Measured properties

Q: What linear thermal expansion coefficient has been measured for Al2O3 (ceramic, 99.8% Al2O3, bulk density 3.96 g/cm3, 293 to 673 K)?
A: 7.5 10⁻⁶/K.

Q: What linear thermal expansion coefficient has been measured for Yb0.2Cr1.8(MoO4)3 (orthorhombic Sc2(WO4)3 type, along b, 523 to 1073 K)?
A: 5.1 10⁻⁶/K.

Q: What linear thermal expansion coefficient has been measured for Al2O3 (ceramic, 99.7% alumina, bulk density 3.88 g/cm3, 373 to 773 K)?
A: 7.6 10⁻⁶/K.

Task: give the experimental result for LiB3O5 (smoothed by quadratic fit in temperature, along b, 473 K).
Answer: linear thermal expansion coefficient 32 10⁻⁶/K